## Pt (Fm-3m)
Measured results
pressure derivative of the bulk modulus: 5.2

## LiCl (Fm-3m, NaCl structure, isothermal, dB_T/dP, 298 K)
Measured results
pressure derivative of the bulk modulus: 5.63

## GaAs (298 K)
Measured results
pressure derivative of the bulk modulus: 4.5

## SiC (P63mc, 6H)
Measured results
pressure derivative of the bulk modulus: 4.19

## SrTiO3 (Pm-3m, cubic perovskite)
Measured results
pressure derivative of the bulk modulus: 5.74

## CaCO3 (R-3c, calcite, isothermal modulus, Hill average of single-crystal stiffnesses, 298 K)
Measured results
pressure derivative of the bulk modulus: 5.43

## SiO2 (P42/mnm, stishovite, 300 K)
Measured results
pressure derivative of the bulk modulus: 5.1

## CaMgSi2O6 (diopside)
Measured results
pressure derivative of the bulk modulus: 4.8

## TlI
Measured results
pressure derivative of the bulk modulus: 5.5

## BAs (F-43m, zincblende)
Measured results
pressure derivative of the bulk modulus: 3.9

## ErS (isothermal)
Measured results
pressure derivative of the bulk modulus: 5.4

## TlCl (Pm-3m, CsCl type, adiabatic modulus, 298 K)
Measured results
pressure derivative of the bulk modulus: 6.69

## Mg2SiO4 (olivine, isothermal)
Measured results
pressure derivative of the bulk modulus: 5

## Pu (alpha)
Measured results
pressure derivative of the bulk modulus: 16

## SiO2 (P42/mnm, stishovite, 298 K)
Measured results
pressure derivative of the bulk modulus: 4.3

## Ca (isothermal)
Measured results
pressure derivative of the bulk modulus: 2.5

## CaF2 (194.5 K)
Measured results
pressure derivative of the bulk modulus: 5.32

## Mg2SiO4 (Fd-3m, ringwoodite)
Measured results
pressure derivative of the bulk modulus: 4.4

## Pb (296 K)
Measured results
pressure derivative of the bulk modulus: 5.53

## RbCl (298 K)
Measured results
pressure derivative of the bulk modulus: 5.5

## MoS2
Measured results
pressure derivative of the bulk modulus: 9.2

## Fe3C (third-order Birch-Murnaghan fit)
Measured results
pressure derivative of the bulk modulus: 4.8

## NaI
Measured results
pressure derivative of the bulk modulus: 5.7

## CaMgSi2O6 (clinopyroxene, from high-pressure experiments)
Measured results
pressure derivative of the bulk modulus: 4.5

## Al (298 K)
Measured results
pressure derivative of the bulk modulus: 4.417

## KBr (isothermal, 298 K)
Measured results
pressure derivative of the bulk modulus: 5.62

## Ag (Rydberg-Vinet fit, updated ruby pressure scale, 300 K)
Measured results
pressure derivative of the bulk modulus: 6.22

## TiO2 (P42/mnm, rutile, isothermal, 298 K)
Measured results
pressure derivative of the bulk modulus: 6.84

## C60 (sc, orientationally ordered, extrapolated to zero pressure from the high-pressure sc phase, 299 K)
Measured results
pressure derivative of the bulk modulus: 9.3

## SrO (Fm-3m, rock salt, isothermal, 298 K)
Measured results
pressure derivative of the bulk modulus: 5.22

## CaO (powder, lime, isothermal)
Measured results
pressure derivative of the bulk modulus: 4.2

## LiF (Fm-3m, NaCl structure, isothermal pressure derivative of adiabatic modulus, 298 K)
Measured results
pressure derivative of the bulk modulus: 5.12